Measured properties

Experiment gives NiHPO4(H2O)7 (orthorhombic) a unit cell of a = 6.916 Å, b = 6.103 Å, c = 11.168 Å.

Experiments find that AlN (P63mc, film, wurtzite, epitaxial film on sapphire, after high-temperature annealing, 298 K) has a unit cell of a = 3.121 Å, c = 4.978 Å.